Experimental results

LiH (7LiH, average over temperature range, calorimetric, 0 to 300 K) by measurement -> Debye temperature 953 K
Ta (from low-temperature T^3 heat capacity, calorimetric) by measurement -> Debye temperature 240 K